YBC (orthorhombic, for Y-C) was studied experimentally, and its bond length equals 2.5 Å. As measured, Ba6Ti17O40 (C2/c, average around Ti(10) site, for Ti-O) is found to have a bond length of 2 Å.